As measured, TaCl5 (298 K) is found to have a heat capacity of 148 J/(mol K).